By experiment, one obtains for P4S5 (P21/m, β, shortest, uncorrected for libration, for P-S) a bond length of 2.105 Å.

By experiment, one obtains for Se (P21/c, β monoclinic (Se8 rings), average, for Se-Se) a bond length of 2.34 Å.

By experiment, one obtains for InAs (P63mc, wurtzite, average over the four bonds, for In-As) a bond length of 2.62 Å.

By experiment, one obtains for K4Co7O14 (P63/m, Co1 site, six equal distances, for Co-O) a bond length of 1.899 Å.

By experiment, one obtains for K2OsO4(H2O)2 (short osmyl Os=O bond, for Os-O) a bond length of 1.77 Å.

By experiment, one obtains for BaNiO2 (shorter of two Ba-O distances, 8-coordinate Ba, for Ba-O) a bond length of 2.8 Å.

By experiment, one obtains for U (for U-U, 298 K) a bond length of 2.8 Å.

By experiment, one obtains for Cs2Re3Br11 (between non-deficient Re atoms, for Re-Re) a bond length of 2.496 Å.